formula	formation enthalpy (lab-measured) [kcal/mol]
Au(OH)3 (298 K)	-100